Reported measurements

composition	Néel temperature (lab-measured) [K]
Gd2Fe3Si5 (P4/mnc, Sc2Fe3Si5 type)	8.6
Pr0.5Sr0.5MnO3 (approximate, A-type antiferromagnetic order)	130
Cr0.98V0.02 (approximate)	140
YBa2Cu2.8Co0.2O6.48 (powder, Cu2 plane-site ordering, approximate)	374
Cr2O3 (R-3c, corundum)	307
GdCo4B4	2.5
CeRhGe (Pnma, TiNiSi type)	9.3
USb (Fm-3m, NaCl type)	213
BaCo2(AsO4)2 (helimagnetic order, from inflexion point of susceptibility)	5.4
YbMo6S8 (Chevrel phase)	2.6
La2CuO4 (stoichiometric)	317
MnSO4 (α)	12
ErSb	3.6
BaTbO3	36
Nd (hexagonal sites order)	20
Li0.84Cr0.84Ni0.32O2 (R-3m, α-NaFeO2 type, from susceptibility curve)	19
Rb2FeF5 (Pnma)	9.3
GeCo2O4 (spinel)	20
KMnCl3 (α)	98
YbFe2Si2	0.75
Pt2MnAl	190
LiMnAs	374
NdRu2Al10 (Cmcm, YbFe2Al10 type, zero field, highest of three transitions)	2.4
ErNi2B2C (body-centred tetragonal)	6.5
Sr3Ir2O7	285
YbBa2Cu3O7 (rare-earth sublattice ordering, independent of oxygen content)	0.35
Fe(OH)2 (P-3m1, CdI2 type)	34
Ce(Ru0.4Rh0.6)2Si2 (end of plateau in composition)	12